Reported measurements

| composition | heat capacity [J/(mol K)], measured |
|---|---|
| CaAl2(Al2Si2O10)(OH)2 (margarite, 298.15 K) | 323.44 |
| Ni (near room temperature) | 26.1 |
| AlN (hexagonal) | 29.2 |
| Zr2Al3C4 (ceramic, 298 K) | 157 |
| Al (Fm-3m, fcc, 99.5% purity, 293 K) | 24 |
| CdTe (298.15 K) | 50.05 |
| Ti2O3 (s-A, 298 K) | 96.14 |
| KF (298 K) | 49.04 |
| La2O3 | 108.77 |
| Cu6Sn5 (NiAs type) | 278 |
| Au (fcc, 298 K) | 25 |
| Pd (mean over the range, 273 to 373 K) | 25.5 |